Measured properties

According to lab measurements, Sr8Ga16Ge30 (Pm-3n, type-I clathrate, 180 to 295 K) has a linear thermal expansion coefficient of 10.6 10⁻⁶/K.
In the laboratory, LiAlSiO4 (ceramic, eucryptite, fired body of eucryptite composition from Li2CO3, clay and quartz, 293 to 973 K) shows a linear thermal expansion coefficient of -5.5 10⁻⁶/K.
According to lab measurements, Al2O3 (ceramic, 99% alumina ceramic, 313 to 673 K) has a linear thermal expansion coefficient of 6.8 10⁻⁶/K.
According to lab measurements, Ta2Be17 (polycrystal, 300 to 922 K) has a linear thermal expansion coefficient of 12.8 10⁻⁶/K.
In the laboratory, BeAl2O4 (olivine, along a) shows a linear thermal expansion coefficient of 4.4 10⁻⁶/K.
According to lab measurements, Sn (β, in the basal plane, 293 K) has a linear thermal expansion coefficient of 15.5 10⁻⁶/K.
According to lab measurements, KAlSi3O8 (potassium feldspar, mean linear) has a linear thermal expansion coefficient of 6.6 10⁻⁶/K.
According to lab measurements, Hf (273 to 1273 K) has a linear thermal expansion coefficient of 5.9 10⁻⁶/K.
In the laboratory, LiAlSi2O6 (keatite type, along a, 293 to 1073 K) shows a linear thermal expansion coefficient of -3 10⁻⁶/K.
According to lab measurements, Al2TiO5 (ceramic, microcracked, sintered 2 h at 1550 C, 298 to 873 K) has a linear thermal expansion coefficient of -0.32 10⁻⁶/K.
According to lab measurements, MoSi2 (tetragonal) has a linear thermal expansion coefficient of 8.12 10⁻⁶/K.
In the laboratory, Si (Au-doped, 298 K) shows a linear thermal expansion coefficient of 2.5 10⁻⁶/K.